When FeOOH (feroxyhyte (δ')) is measured, the unit cell is a = 2.93 Å, c = 4.56 Å. Researchers measured Sm2O3 (Ia-3, D5_3 (bixbyite type)) and found that its unit cell is a = 10.85 Å. Researchers measured Au0.50In0.40Sn0.10 and found that its unit cell is a = 3.6 Å, b = 10.5 Å, c = 4.28 Å. When K2Cr4O13 is measured, the unit cell is a = 8.71 Å, b = 7.55 Å, c = 9.37 Å. When ScFe1.35Al0.65 (P63/mmc, MgZn2 type) is measured, the unit cell is a = 5.11 Å, c = 8.32 Å. When RbTiOAsO4 is measured, the unit cell is c = 10.77 Å. When Bi0.93Y0.07FeO3 (R3c, ceramic, rhombohedral, nominal composition, traces of Bi2Fe4O9) is measured, the unit cell is a = 5.57 Å, c = 13.85 Å. Researchers measured PbZr0.5Ti0.5O3 (film, tetragonal perovskite) and found that its unit cell is c = 4.1 Å.